When NaCl (halite) is measured, the Young's modulus is 36 GPa. Researchers measured Al (in tension) and found that its Young's modulus is 73.1 GPa.